Reported measurements

When (Ca0.49Mg2.51)(MgSi)Si3O12 (tetragonal majorite garnet, isothermal) is measured, the bulk modulus is 164.8 GPa.
When SrCl2 (Fm-3m) is measured, the bulk modulus is 34.3 GPa.
Researchers measured TiNi (Pm-3m, B2) and found that its bulk modulus is 140 GPa.
When Be2B (ceramic, contains BeO and BeB2 impurities, some porosity) is measured, the bulk modulus is 152 GPa.
When AgCl (from single-crystal elastic constants, 80 K) is measured, the bulk modulus is 49.6 GPa.
Researchers measured PbTe (Fm-3m, rock-salt) and found that its bulk modulus is 41 GPa.
Researchers measured Ce7Ni3 (298 K) and found that its bulk modulus is 24.6 GPa.
When CuAlSe2 (I-42d, chalcopyrite) is measured, the bulk modulus is 84 GPa.